- ZrS2 (indirect, E perpendicular to c, optical transmission, 298 K): band gap (measured) 1.68 eV
- CdSe (direct, 300 K): band gap (measured) 1.7 eV
- K2CsSb (p-type photocathode): band gap (measured) 1.0 eV
- HgI2 (red, 300 K): band gap (measured) 2.14 eV
- CdS (P63mc, wurtzite, at Γ): band gap (measured) 2.42 eV
- RbTaGeS5 (triclinic): band gap (measured) 1.92 eV
- AgGaGeS4: band gap (measured) 2.8 eV
- InP (p-type): band gap (measured) 1.4 eV
- MgTe: band gap (measured) 3.6 eV
- BAs: band gap (measured) 1.82 eV
- CuBr (cubic (Td), direct): band gap (measured) 3.08 eV
- CuInSe2 (chalcopyrite): band gap (measured) 0.95 eV
- Sb2Te3 (trigonal, indirect, 298 K): band gap (measured) 0.24 eV
- EuCdGeS4 (orthorhombic): band gap (measured) 2.5 eV
- GaAs (extrapolated to 0 K, optical measurements, 0 K): band gap (measured) 1.52 eV
- SiC (α, indirect, 300 K): band gap (measured) 3.0 eV
- InSb (direct, 300 K): band gap (measured) 0.17 eV
- GaP (cubic, 300 K): band gap (measured) 2.24 eV
- CuInSe2 (film, solar cell absorber layer): band gap (measured) 1.04 eV
- CuIn0.74Ga0.26Se2 (film, solar cell absorber, nominal Ga/(In+Ga), Cu-poor): band gap (measured) 1.13 eV
- ZnSe (10 K): band gap (measured) 2.83 eV
- ZnO (bulk, listed as optical band gap): band gap (measured) 3.35 eV
- ZnSe (direct, 0 K): band gap (measured) 2.82 eV
- GaAs (direct, approximate absorption onset, undoped semi-insulating, optical absorption, 10 K): band gap (measured) 1.5 eV